compound	magnetic order (measured)
Tl2NiF4 (I4/mmm, tetragonal)	antiferromagnetic
UO2 (Fm-3m, type I, first-order transition)	antiferromagnetic
USb (Fm-3m, rock-salt, triple-k type-I, spins along [111])	antiferromagnetic
ErFeO3 (Pnma, orthorhombic perovskite, Fe sublattice, canted with weak ferromagnetism)	antiferromagnetic